Values from experiment

According to lab measurements, Mn0.495Zn0.565Fe1.98O4 (polycrystal, apparent density 4.85 g/cm3) has a Young's modulus of 161 GPa.
In the laboratory, TiC (polycrystal, cubic, 293 K) shows a Young's modulus of 437 GPa.
In the laboratory, K (low reliability, 90 K) shows a Young's modulus of 3.54 GPa.
According to lab measurements, Cu (298 K) has a Young's modulus of 119 GPa.
According to lab measurements, Y3Fe5O12 (garnet, Hill average of single-crystal stiffnesses, 296 K) has a Young's modulus of 201.7 GPa.
According to lab measurements, CdTe (F-43m, (110) face, zincblende, along [111]) has a Young's modulus of 52.3 GPa.
According to lab measurements, Au (bulk value) has a Young's modulus of 80 GPa.
According to lab measurements, Cu (commercial metal) has a Young's modulus of 124.8 GPa.
In the laboratory, Al (from single-crystal elastic compliances, along [100], 298 K) shows a Young's modulus of 63.4 GPa.
According to lab measurements, Al2O3 (R-3c, corundum, along [10-11], 298 K) has a Young's modulus of 335.7 GPa.
According to lab measurements, Fe (α, maximum over crystal directions) has a Young's modulus of 284 GPa.
According to lab measurements, Fe (99.97% purity) has a Young's modulus of 204.77 GPa.
According to lab measurements, Al23O27N5 (Fd-3m, spinel) has a Young's modulus of 317 GPa.
According to lab measurements, Be (hcp) has a Young's modulus of 287 GPa.
In the laboratory, BaTiO3 (ceramic, 95% dense, 95% pure, 294 K) shows a Young's modulus of 110 GPa.
According to lab measurements, Zr3Al3C5 (ceramic) has a Young's modulus of 374 GPa.
In the laboratory, MgO (Fm-3m, rock salt, single crystal) shows a Young's modulus of 250 GPa.
According to lab measurements, K has a Young's modulus of 3.6 GPa.
According to lab measurements, BN (ceramic, hexagonal, hot-pressed, parallel to pressing direction, 298 K) has a Young's modulus of 85.5 GPa.
According to lab measurements, KCl (polycrystal, 99% dense) has a Young's modulus of 25.6 GPa.
According to lab measurements, C (glassy carbon, typical value, varies with heat treatment) has a Young's modulus of 24 GPa.
In the laboratory, Bi (rhomboedrisch) shows a Young's modulus of 33 GPa.
According to lab measurements, Mg (polycrystal, hcp) has a Young's modulus of 44.63 GPa.
In the laboratory, Al2O3 (isotropic value computed from single-crystal data, linear fit value at 0 C, 273 K) shows a Young's modulus of 414 GPa.
According to lab measurements, BeO (typical substrate material) has a Young's modulus of 310 GPa.
In the laboratory, Ti (α, hcp) shows a Young's modulus of 106.4 GPa.
In the laboratory, W (Im-3m, bcc, along [100]) shows a Young's modulus of 393 GPa.
According to lab measurements, B4.3C (523 K) has a Young's modulus of 430 GPa.
According to lab measurements, Ir (Fm-3m, fcc, 293 K) has a Young's modulus of 527 GPa.
According to lab measurements, Mo (293 K) has a Young's modulus of 315 GPa.
In the laboratory, Au10Sn (β) shows a Young's modulus of 88 GPa.
In the laboratory, Ca shows a Young's modulus of 23 GPa.